Reported measurements

compound	refractive index (measured)
Al2O3 (R-3c, at 300 nm, sapphire, in the basal plane)	1.814
BaSO4 (powder, barite, mean index, mineral filler grade)	1.64
KH2PO4 (at 633 nm, in the basal plane)	1.5074
MnSiO3 (at 589 nm, least principal value)	1.733